Measured properties

composition, source, Pockels coefficient [pm/V]
"GaAs (F-43m, zincblende, r41, approximate)", measured, 1.4
"LiTaO3 (trigonal (3m), r51, high frequency)", measured, 20
"NH4H2PO4 (at 546 nm, r41 = r52)", measured, 23.76
"CdS (P63mc, at 589 nm, wurtzite, r51, unclamped)", measured, 3.7
"KH2PO4 (tetragonal, r63)", measured, -10.5
GaAs (r41), measured, 1.41
"BaB2O4 (at 633 nm, β, r13, unclamped)", measured, 0.27
"GaAs (F-43m, zincblende, r41)", measured, 1.6
"LiNbO3 (at 633 nm, r22 (r222), clamped, 1.7 mol% In-doped congruent, 298 K)", measured, 4.4
"LiTaO3 (R3c, at 633 nm, r33)", measured, 30
"BaTiO3 (at 632.8 nm, r13, unclamped, 298 K)", measured, 8
"ZnTe (at 590 nm, r41, clamped)", measured, 4.2
"LiNbO3 (at 515 nm, r33)", measured, 31
"GaAs (at 3390 nm, r41, clamped)", measured, -1.5
"Pb0.92La0.08(Zr0.40Ti0.60)0.98O3 (ceramic, effective linear coefficient r_c, poled PLZT 8/40/60)", measured, 100
"KNbO3 (at 633 nm, r13)", measured, 28
"KTa0.62Nb0.38O3 (at 546 nm, tetragonal, r13, unclamped, approximate, includes converse piezoelectric contribution, poled single domain, 295 K)", measured, -100
"KH2PO4 (r41, unclamped)", measured, 8.8
ZnTe (at 840 nm), measured, 4
"Ca2Nb2O7 (at 630 nm, r22, clamped)", measured, 25.5
"LiKSO4 (at 546 nm, hexagonal 6, effective rc, unclamped)", measured, 1.6
"CdTe (at 3390 nm, cubic, r41)", measured, 6.8
"LiNbO3 (at 632.8 nm, r33, unclamped, stoichiometric, 298 K)", measured, 38.3
"KH2PO4 (tetragonal (-42m), r63)", measured, -10.5